Measurements on Bi2Rb (Fd-3m, C15) yield a unit cell of a = 9.609 Å.

By experiment, one obtains for Li2Ba7Sn4S16 (cubic) a unit cell of a = 14.577 Å.

Measurements on Sr2VO4 (polycrystal, tetragonal) yield a unit cell of a = 3.834 Å, c = 12.57 Å.

Measurements on Ca2(SiO3OH)(OH) (dicalcium silicate α-hydrate, orthorhombic) yield a unit cell of b = 9.22 Å, c = 10.61 Å.

By experiment, one obtains for Pu (γ, face-centered orthorhombic, 508 K) a unit cell of a = 3.159 Å, b = 5.768 Å, c = 10.162 Å.

By experiment, one obtains for Ta0.41Re0.59 (P42/mnm, sigma, quenched from 1200 C) a unit cell of a = 9.72 Å, c = 5.07 Å.

By experiment, one obtains for Be (Im-3m, β, bcc, high-temperature phase, stable above 1523 K) a unit cell of a = 2.551 Å.

By experiment, one obtains for CdHg(SCN)4 a unit cell of a = 11.487 Å.

Measurements on Na6Mg(SO4)4 (vanthoffite, 298 K) yield a unit cell of a = 9.797 Å, b = 9.217 Å, c = 8.199 Å.

By experiment, one obtains for PdMn3N (Pm-3m, cubic antiperovskite) a unit cell of a = 3.979 Å.

By experiment, one obtains for LiCdBO3 (P-6, hexagonal) a unit cell of a = 8.324 Å, c = 3.264 Å.

By experiment, one obtains for Li0.10Mn1.98O4 (Fd-3m, spinel, after first charge, Mn-site vacancies) a unit cell of a = 8.097 Å.